{"formula": "PbTiO3 (for longitudinal-wave transducer element)", "source": "measured", "static permittivity": 126}